Measurements on CdS (along c) yield an electronic permittivity of 5.5. Measurements on AlN (P63mc, wurtzite, in the basal plane) yield an electronic permittivity of 4.19. By experiment, one obtains for CdSnP2 (I-42d, chalcopyrite, unpolarized, 300 K) an electronic permittivity of 10. By experiment, one obtains for InP (300 K) an electronic permittivity of 9.61. Measurements on EuSe (Fm-3m, cubic) yield an electronic permittivity of 5.3. Measurements on ZnSe yield an electronic permittivity of 5.8. Measurements on NaCl (squared refractive index extrapolated from visible to infinite wavelength) yield an electronic permittivity of 2.32. Measurements on SrF2 (Fm-3m, fluorite) yield an electronic permittivity of 2.07. By experiment, one obtains for NaCl (square of refractive index) an electronic permittivity of 2.4. Measurements on PbSe (Fm-3m, NaCl type, 77 K) yield an electronic permittivity of 25.2. Measurements on GaAs (from index at 4 and 5 um, high resistivity) yield an electronic permittivity of 10.9. By experiment, one obtains for AlN an electronic permittivity of 4.6. Measurements on GaN (P63mc, wurtzite, averaged over three Cartesian directions) yield an electronic permittivity of 5.2. By experiment, one obtains for RbBr an electronic permittivity of 2.36. By experiment, one obtains for CdTe (refractive index extrapolated to long wavelength) an electronic permittivity of 7.21. By experiment, one obtains for KCl0.78Br0.22 an electronic permittivity of 2.28.